{"formula": "NaI (low-temperature range, mechanism unknown, for Cu)", "source": "measured", "activation energy of diffusion [eV]": 0.96}
{"formula": "GaSb (for Ga, 953 to 973 K)", "source": "measured", "activation energy of diffusion [eV]": 3.1}
{"formula": "V (α, for H, 293 to 573 K)", "source": "measured", "activation energy of diffusion [eV]": 0.05}
{"formula": "Mo (bcc, mean of literature values, for N)", "source": "measured", "activation energy of diffusion [eV]": 1.2}
{"formula": "Nb (relatively impure Nb, approximate temperature, for H, 80 K)", "source": "measured", "activation energy of diffusion [eV]": 0.1}
{"formula": "InAs (for Ge)", "source": "measured", "activation energy of diffusion [eV]": 1.2}
{"formula": "Si (for As)", "source": "measured", "activation energy of diffusion [eV]": 4.1}
{"formula": "Cu0.69Zn0.31 (α, for Cu)", "source": "measured", "activation energy of diffusion [eV]": 1.8}
{"formula": "W (bcc, for W)", "source": "measured", "activation energy of diffusion [eV]": 5.5}
{"formula": "Ge (for Zn, 1098 to 1191 K)", "source": "measured", "activation energy of diffusion [eV]": 2.5}
{"formula": "Si (for Si)", "source": "measured", "activation energy of diffusion [eV]": 4.8}
{"formula": "Nb (for Nb)", "source": "measured", "activation energy of diffusion [eV]": 4.1}
{"formula": "InAs (F-43m, zincblende, for Hg)", "source": "measured", "activation energy of diffusion [eV]": 1.3}
{"formula": "As33S67 (amorphous, film, thermal dissolution of Ag layer, in the dark, for Ag, 363 to 423 K)", "source": "measured", "activation energy of diffusion [eV]": 1.4}
{"formula": "Si (unstrained, for Ge)", "source": "measured", "activation energy of diffusion [eV]": 5}
{"formula": "PbS (1e+18 carriers per cm³, p-type, for Cu)", "source": "measured", "activation energy of diffusion [eV]": 0.36}
{"formula": "Si (substitutional mechanism, for As)", "source": "measured", "activation energy of diffusion [eV]": 4.2}
{"formula": "NaCl (vacancy-pair contribution, for Na)", "source": "measured", "activation energy of diffusion [eV]": 2}
{"formula": "SiO2 (amorphous, for He, 293 to 773 K)", "source": "measured", "activation energy of diffusion [eV]": 0.24}
{"formula": "TiC0.970 (for C, 2273 to 2373 K)", "source": "measured", "activation energy of diffusion [eV]": 4.2}
{"formula": "Si (undoped, self-interstitial contribution to self-diffusion, for Si)", "source": "measured", "activation energy of diffusion [eV]": 5}
{"formula": "Si (singly positive vacancy term, at n = ni, for B)", "source": "measured", "activation energy of diffusion [eV]": 3.5}
{"formula": "Si (neutral-vacancy component only, for Al)", "source": "measured", "activation energy of diffusion [eV]": 3.4}
{"formula": "Ge (interstitial solute, for Li)", "source": "measured", "activation energy of diffusion [eV]": 0.57}